By experiment, one obtains for Li0.494Al0.506 (Fd-3m, B32 (NaTl type)) a density of 1.7 g/cm³. Measurements on C (graphite, ideal crystal) yield a density of 2.3 g/cm³. By experiment, one obtains for AlPO4 (berlinite (trigonal), from lattice parameters) a density of 2.6 g/cm³. By experiment, one obtains for Mg3.5Al9Si1.5O20 (P21/c, sapphirine, natural crystal, about 4% of Mg replaced by Fe) a density of 3.5 g/cm³. Measurements on ZnS yield a density of 4.1 g/cm³. Measurements on MnAlGe (P4/nmm, tetragonal) yield a density of 5.7 g/cm³. Measurements on FeS2 (marcasite, specific gravity of mineral) yield a density of 4.9 g/cm³. Measurements on Al2O3 (ceramic, true density, 98.8% purity) yield a density of 4 g/cm³. Measurements on NaCl (Fm-3m, rock salt, 298 K) yield a density of 2.2 g/cm³. Measurements on Mn4AsSi3O12(OH) (P21/c, tiragalloite, calculated from X-ray cell) yield a density of 3.9 g/cm³. By experiment, one obtains for Li2ZnSnS4 (orthorhombic, calculated from X-ray cell) a density of 3.2 g/cm³. By experiment, one obtains for Fe3O4 (magnetite, 298 K) a density of 5.2 g/cm³.